## Ca0.099Ba0.901TiO3 (sample density 5.6 g/cm3, 347.7 K)
Measured results
thermal conductivity: 0.0335 W/(cm K)

## TiC (sample density 4.77 g/cm3, 770.2 K)
Measured results
thermal conductivity: 0.367 W/(cm K)

## MgO (recommended values, 99.96% pure, 300 K)
Measured results
thermal conductivity: 0.6 W/(cm K)

## Fe (273 K)
Measured results
thermal conductivity: 0.837 W/(cm K)

## ZnSe (298 K)
Measured results
thermal conductivity: 0.19 W/(cm K)

## BeAl2O4 (alexandrite, Cr-doped)
Measured results
thermal conductivity: 0.23 W/(cm K)

## Au (Fm-3m, fcc)
Measured results
thermal conductivity: 2.98 W/(cm K)

## Na (273 K)
Measured results
thermal conductivity: 1.43 W/(cm K)

## InAs
Measured results
thermal conductivity: 0.3 W/(cm K)

## Ta (76 K)
Measured results
thermal conductivity: 0.599 W/(cm K)

## Nb (at least 99.9% pure, 800 K)
Measured results
thermal conductivity: 0.613 W/(cm K)

## Hg (rhombohedral, along c)
Measured results
thermal conductivity: 0.399 W/(cm K)

## C (graphite, pyrolytic, recommended value, in the basal plane, 300 K)
Measured results
thermal conductivity: 20 W/(cm K)

## BeO (524.6 K)
Measured results
thermal conductivity: 0.942 W/(cm K)

## Mo (purity at least 99.9%, 2000 K)
Measured results
thermal conductivity: 0.88 W/(cm K)

## S (orthorhombic, along c, 82 K)
Measured results
thermal conductivity: 0.0058 W/(cm K)

## CoSb3 (2.4e+18 carriers per cm³, skutterudite, Ni-doped, n-type, 298 K)
Measured results
thermal conductivity: 0.049 W/(cm K)

## Nb (900 K)
Measured results
thermal conductivity: 0.629 W/(cm K)

## AlN (approximate)
Measured results
thermal conductivity: 2 W/(cm K)

## BaTiO3 (rhombohedral, along [100], 120 K)
Measured results
thermal conductivity: 0.097 W/(cm K)

## Y3Al5O12 (200 K)
Measured results
thermal conductivity: 0.21 W/(cm K)

## V (500 K)
Measured results
thermal conductivity: 0.33 W/(cm K)

## Zn (298 K)
Measured results
thermal conductivity: 1.3 W/(cm K)

## TeO2 (P41212, paratellurite, peak value, along c, 5 K)
Measured results
thermal conductivity: 16.4 W/(cm K)

## W (aged filament, 2000 K)
Measured results
thermal conductivity: 1.026 W/(cm K)

## InAs (165 K)
Measured results
thermal conductivity: 0.57 W/(cm K)

## La (300 K)
Measured results
thermal conductivity: 0.14 W/(cm K)

## Al (high purity, corrected for impurity scattering and thermal expansion, 200 K)
Measured results
thermal conductivity: 2.358 W/(cm K)

## Cd (500 K)
Measured results
thermal conductivity: 0.92 W/(cm K)

## Ta (low temperature, purity-dependent, 4.2 K)
Measured results
thermal conductivity: 0.23 W/(cm K)

## GaAs0.25Sb0.75 (lattice part, hot pressed, 300 K)
Measured results
thermal conductivity: 0.05 W/(cm K)

## AlAs (F-43m, zincblende, 300 K)
Measured results
thermal conductivity: 0.91 W/(cm K)